Measurements on ZnS (powder, Ag-activated scintillator) yield a density of 4.09 g/cm³. Measurements on Cu (polycrystal, drawn wire) yield a density of 8.933 g/cm³.